Experimental results

## KMnF3 (polycrystal, perovskite structure)
Measured results
longitudinal speed of sound: 5.6 km/s

## PbS (galena, along [110], 298 K)
Measured results
longitudinal speed of sound: 3.7 km/s

## Cd
Measured results
longitudinal speed of sound: 2.8 km/s

## Nb0.68Ti0.32 (annealed 1300 C, 4.2 K)
Measured results
longitudinal speed of sound: 5 km/s

## NaCl (Fm-3m, rock salt, Hill average of measured single-crystal constants, 295 K)
Measured results
longitudinal speed of sound: 4.5 km/s

## RbCl (Fm-3m, rock salt, Hill average from single-crystal stiffnesses, 300 K)
Measured results
longitudinal speed of sound: 3.1 km/s

## Sc
Measured results
longitudinal speed of sound: 5.6 km/s

## LiTaO3 (quasi-longitudinal, along [010], 293 K)
Measured results
longitudinal speed of sound: 5.7 km/s